As measured, Ce (fcc) is found to have a heat capacity of 25 J/(mol K).
Os (hexagonal close packed, 298 K) was studied experimentally, and its heat capacity equals 25 J/(mol K).
Fe (mean over 0 to 100 C, 273 to 373 K) was studied experimentally, and its heat capacity equals 26 J/(mol K).
HgO (red, 298 K) was studied experimentally, and its heat capacity equals 44 J/(mol K).
As measured, Ru (273 K) is found to have a heat capacity of 23 J/(mol K).
Cu0.956Sn0.044 (298 K) was studied experimentally, and its heat capacity equals 24 J/(mol K).
As measured, ZnO (298 K) is found to have a heat capacity of 40 J/(mol K).
Sr was studied experimentally, and its heat capacity equals 27 J/(mol K).
Ni0.78Cr0.22 (80 Ni, 20 Cr, taken as weight percent, 293 K) was studied experimentally, and its heat capacity equals 25 J/(mol K).
Cu2O (298 K) was studied experimentally, and its heat capacity equals 62 J/(mol K).
Cr (298 K) was studied experimentally, and its heat capacity equals 24 J/(mol K).
As measured, P (red, 298 K) is found to have a heat capacity of 21 J/(mol K).
As measured, Cd (273 K) is found to have a heat capacity of 26 J/(mol K).
As measured, TiO2 (I41/amd, anatase, 298.15 K) is found to have a heat capacity of 56 J/(mol K).
As measured, AlSb (F-43m, zincblende, 298.15 K) is found to have a heat capacity of 46 J/(mol K).
As measured, NaCl (293 K) is found to have a heat capacity of 51 J/(mol K).